{"formula": "CaMg2.3Al0.7Fe0.1Al2.7Si1.2O10(OH)2 (mica, tetrahedral Fe3+, 70% of area, for Fe, 298 K)", "source": "measured", "quadrupole splitting [mm/s]": 0.66}
{"formula": "CaFe3Si2O8(OH) (ilvaite, Fe3+ at A site, for Fe, 295 K)", "source": "measured", "quadrupole splitting [mm/s]": 1.18}
{"formula": "ErRh4B4 (dilute 57Co/57Fe impurity, about 100 ppm, sample B, for Fe, 0.38 K)", "source": "measured", "quadrupole splitting [mm/s]": 0.489}
{"formula": "FeSO4(H2O) (szomolnokite, minor mineral in coal sample, for Fe, 298 K)", "source": "measured", "quadrupole splitting [mm/s]": 2.74}
{"formula": "FeNb0.6W0.4O4 (Fe3+ doublet, for Fe, 180 K)", "source": "measured", "quadrupole splitting [mm/s]": 0.51}
{"formula": "Cs2(AuBr2)(AuCl4) (powder, Au(I) site, for Au, 16 K)", "source": "measured", "quadrupole splitting [mm/s]": 5.04}
{"formula": "Fe3(PO4)2(OH)2(H2O)6 (ferrostrunzite, Fe2+ in O2(OH2)4 site, first doublet, for Fe, 50 K)", "source": "measured", "quadrupole splitting [mm/s]": 2.65}
{"formula": "CoSi (57Fe probe at Co site, for Fe)", "source": "measured", "quadrupole splitting [mm/s]": 0.17}